Experimental results

Experiment gives MoN0.506 (cubic) a unit cell of a = 4.16 Å.

Experiments find that Zn2In2S5 (hexagonal, polytype VI_a) has a unit cell of c = 92.55 Å.

Experiment gives MnSn(OH)6 (Pn-3, powder) a unit cell of a = 7.88 Å.

Experiments find that C (graphite β, rhombohedral, hexagonal axes) has a unit cell of a = 2.46 Å, c = 10.06 Å.

Experiments find that DyFe5.6Al6.4 (I4/mmm, ThMn12 type) has a unit cell of c = 4.96 Å.

Experiments find that NiSe1.04 (P63/mmc, powder, NiAs type, 293 K) has a unit cell of a = 3.66 Å, c = 5.35 Å.

Experiment gives YBa2Cu2.9Ni0.1O7 (ceramic, nominal composition, oxygen content 7-delta) a unit cell of a = 3.83 Å, b = 3.88 Å, c = 11.67 Å.

Experiments find that Li3BN2 (β) has a unit cell of a = 5.15 Å, b = 7.08 Å, c = 6.79 Å.

Experiment gives Cd2InTe3Br (F-43m, defect zinc blende) a unit cell of a = 6.32 Å.

Experiment gives AgBiTe2 a unit cell of a = 6.16 Å.

Experiment gives La1.5Ca0.5Co0.97Cr0.03O4 (powder, nominal composition, excess interstitial oxygen, 10 K) a unit cell of a = 5.44 Å, b = 5.43 Å, c = 12.37 Å.

Experiment gives Cu10Sb3 (δ′ (hP26)) a unit cell of a = 9.92 Å, c = 4.32 Å.

Experiment gives Li2MnO3 (monoclinic) a unit cell of b = 8.52 Å, c = 5.02 Å.

Experiments find that UO3 (I41/amd, γ) has a unit cell of a = 6.9 Å, c = 19.97 Å.

Experiment gives Pd5Si (monoclinic) a unit cell of a = 8.46 Å, b = 7.49 Å, c = 5.55 Å.

Experiment gives Ni(OH)1.5Cl0.5 (CdI2 type) a unit cell of c = 5.36 Å.

Experiment gives NH4NO3 (Pm-3m, I) a unit cell of a = 4.37 Å.

Experiment gives Ga3Pr5 (P4/ncc, Ba5Si3 type) a unit cell of a = 7.94 Å, c = 14.5 Å.

Experiments find that U3Si (body-centred tetragonal) has a unit cell of a = 6.03 Å, c = 8.7 Å.

Experiment gives Mn3AlC (Pm-3m, perovskite, carbon content x about 1 to 1.2) a unit cell of a = 3.87 Å.

Experiments find that KMg3AlSi3O10(OH)2 (phlogopite, 1M mica, monoclinic) has a unit cell of a = 5.33 Å, b = 9.21 Å, c = 10.31 Å.

Experiment gives ZnLiPO4 (α) a unit cell of a = 17.25 Å, b = 9.77 Å, c = 17.11 Å.

Experiment gives Cu3.38Fe0.62S4 (nukundamite, hexagonal axes) a unit cell of a = 3.78 Å, c = 11.19 Å.

Experiments find that Au0.74Zn0.26 (powder, α1, faulted L1_2-type) has a unit cell of a = 4.02 Å, c = 4.09 Å.